Q: What cohesive energy has been measured for U (sublimation enthalpy at 298 K, 298 K)?
A: 533 kJ/mol.

Q: What cohesive energy has been measured for Au (standard enthalpy of atomisation)?
A: 369 kJ/mol.

Task: give the experimental result for AlAs (F-43m, zincblende, atomization enthalpy from thermochemical data, 298 K).
Answer: cohesive energy 774 kJ/mol

Q: What cohesive energy has been measured for Dy (enthalpy of sublimation)?
A: 290.4 kJ/mol.

Task: give the experimental result for Ne (solid, atomization enthalpy at 0 K, 0 K).
Answer: cohesive energy 1.9 kJ/mol

Q: What cohesive energy has been measured for As (enthalpy of atomization at 25 C, 298 K)?
A: 287 kJ/mol.

Q: What cohesive energy has been measured for Cu (sublimation enthalpy to atoms at 298 K, 298 K)?
A: 337.6 kJ/mol.

Task: give the experimental result for Ag (enthalpy of atomisation at 298 K, 298 K).
Answer: cohesive energy 284.55 kJ/mol

Task: give the experimental result for Cd (enthalpy of formation of monatomic gas at 298 K, 298 K).
Answer: cohesive energy 111.8 kJ/mol

Q: What cohesive energy has been measured for Be (atomisation enthalpy at 298 K, from the element's standard state, 298 K)?
A: 324.3 kJ/mol.

Q: What cohesive energy has been measured for Be (enthalpy of atomisation at 298 K, 298 K)?
A: 326 kJ/mol.

Q: What cohesive energy has been measured for Nb (standard enthalpy of atomisation at 298.15 K, 298 K)?
A: 725.9 kJ/mol.

Task: give the experimental result for Ag (atomisation enthalpy at 298.15 K, 298 K).
Answer: cohesive energy 284.6 kJ/mol

Task: give the experimental result for Lu (P63/mmc, hcp, sublimation enthalpy at 298 K, 298 K).
Answer: cohesive energy 427.6 kJ/mol

Q: What cohesive energy has been measured for As (enthalpy of formation of gaseous atoms at 298 K, 298 K)?
A: 301.8 kJ/mol.

Q: What cohesive energy has been measured for Mn (enthalpy of atomisation at 25 C, 298 K)?
A: 285 kJ/mol.

Task: give the experimental result for Be (enthalpy of atomisation at 298 K, 298 K).
Answer: cohesive energy 321 kJ/mol

Task: give the experimental result for Fe (enthalpy of atomization at 298 K, 298 K).
Answer: cohesive energy 404.6 kJ/mol

Task: give the experimental result for Tc (sublimation enthalpy at 298 K, 298 K).
Answer: cohesive energy 675 kJ/mol

Task: give the experimental result for Sn (enthalpy of formation of gaseous atoms at 298 K, 298 K).
Answer: cohesive energy 302.1 kJ/mol

Task: give the experimental result for K (enthalpy of atomisation).
Answer: cohesive energy 89.2 kJ/mol

Task: give the experimental result for W (sublimation enthalpy at 298.15 K, 298 K).
Answer: cohesive energy 849.4 kJ/mol

Task: give the experimental result for Ce (enthalpy of sublimation at 298 K, 298 K).
Answer: cohesive energy 422.6 kJ/mol

Task: give the experimental result for Sn (heat of atomisation).
Answer: cohesive energy 302.1 kJ/mol